{"formula": "SiO2 (stishovite, isothermal)", "source": "measured", "bulk modulus [GPa]": 284}
{"formula": "Ni3Al (Pm-3m, L1_2)", "source": "measured", "bulk modulus [GPa]": 179.3}
{"formula": "Al2O3 (ruby, ruby, Cr-doped; isothermal, from compression data)", "source": "measured", "bulk modulus [GPa]": 238}
{"formula": "Na2Al2Si3O10(H2O)2 (natrolite, adiabatic, 298 K)", "source": "measured", "bulk modulus [GPa]": 48.9}
{"formula": "HoH3 (fcc, high-pressure phase, extrapolated to zero pressure, pressure derivative fixed at 4)", "source": "measured", "bulk modulus [GPa]": 90}
{"formula": "TlCl (cubic, from single-crystal elastic constants, 293 K)", "source": "measured", "bulk modulus [GPa]": 23.6}
{"formula": "Mn2SiO4 (olivine)", "source": "measured", "bulk modulus [GPa]": 131}
{"formula": "Ne (Fm-3m, fcc, low temperature)", "source": "measured", "bulk modulus [GPa]": 1.09}